## ZnS (hexagonal, 100 K)
Experimental results
linear thermal expansion coefficient: 2 10⁻⁶/K

## TaB2 (mean coefficient)
Experimental results
linear thermal expansion coefficient: 8.5 10⁻⁶/K

## Au (at STP)
Experimental results
linear thermal expansion coefficient: 14 10⁻⁶/K

## NbZr(PO4)3 (along a, 298 to 1273 K)
Experimental results
linear thermal expansion coefficient: -3.4 10⁻⁶/K

## Zn (253 to 373 K)
Experimental results
linear thermal expansion coefficient: 26 10⁻⁶/K

## InSb (F-43m, zinc blende)
Experimental results
linear thermal expansion coefficient: 5.3 10⁻⁶/K

## Ge (100 K)
Experimental results
linear thermal expansion coefficient: 2.3 10⁻⁶/K

## C (powder, graphite, natural graphite, along a, 288 to 423 K)
Experimental results
linear thermal expansion coefficient: -1.5 10⁻⁶/K

## Se (amorphous, 100 K)
Experimental results
linear thermal expansion coefficient: 31 10⁻⁶/K

## TlBr (293 to 333 K)
Experimental results
linear thermal expansion coefficient: 51 10⁻⁶/K

## BN (along a)
Experimental results
linear thermal expansion coefficient: -2.3 10⁻⁶/K

## Al2O3 (R-3c, sapphire, 298 K)
Experimental results
linear thermal expansion coefficient: 5.5 10⁻⁶/K

## AlPO4 (berlinite, linear term of quadratic expansion, along c)
Experimental results
linear thermal expansion coefficient: 9.7 10⁻⁶/K

## Al2O3 (along c)
Experimental results
linear thermal expansion coefficient: 9 10⁻⁶/K

## Al6Si2O13 (mullite, orthorhombic, along c)
Experimental results
linear thermal expansion coefficient: 5.8 10⁻⁶/K

## Mo5Si3 (I4/mcm, D8m, along c, 300 K)
Experimental results
linear thermal expansion coefficient: 12 10⁻⁶/K

## YBa2Cu3O7 (along a, 298 to 1200 K)
Experimental results
linear thermal expansion coefficient: 7 10⁻⁶/K

## Si3N4 (ceramic, commercial substrate, likely contains sintering aids, 313 to 673 K)
Experimental results
linear thermal expansion coefficient: 2.6 10⁻⁶/K

## SiC (ceramic, typical matrix material value)
Experimental results
linear thermal expansion coefficient: 4 10⁻⁶/K

## HfN (cubic, 283 to 333 K)
Experimental results
linear thermal expansion coefficient: 7.6 10⁻⁶/K

## SiC (ceramic, sintered, 293 to 1273 K)
Experimental results
linear thermal expansion coefficient: 4.6 10⁻⁶/K

## Th (mean from 20 °C, 293 to 1273 K)
Experimental results
linear thermal expansion coefficient: 12 10⁻⁶/K

## Te (in the basal plane, 273 to 373 K)
Experimental results
linear thermal expansion coefficient: 28 10⁻⁶/K

## SiC (mean linear, 273 to 1273 K)
Experimental results
linear thermal expansion coefficient: 4.7 10⁻⁶/K

## Al2O3 (whisker)
Experimental results
linear thermal expansion coefficient: 7.7 10⁻⁶/K

## Si3N4 (ceramic, pressureless sintered, approximate, 293 to 1273 K)
Experimental results
linear thermal expansion coefficient: 3.5 10⁻⁶/K

## LuAlO3 (perovskite, approximate literature average, along c)
Experimental results
linear thermal expansion coefficient: 5 10⁻⁶/K

## Al6Si2O13 (mean, 293 to 973 K)
Experimental results
linear thermal expansion coefficient: 4 10⁻⁶/K

## Al2O3 (powder, along c, 293 to 773 K)
Experimental results
linear thermal expansion coefficient: 7.7 10⁻⁶/K

## SiO2 (amorphous, vitreous silica, 700 K)
Experimental results
linear thermal expansion coefficient: 0.54 10⁻⁶/K

## Pd
Experimental results
linear thermal expansion coefficient: 12 10⁻⁶/K

## CsI (Pm-3m, CsCl structure, 100 K)
Experimental results
linear thermal expansion coefficient: 41 10⁻⁶/K